Thallium indium sulfide (TlInS2) possesses an energy gap of about 2.2 eV. ZnDy2S4 has an energy gap of about 3.1 eV.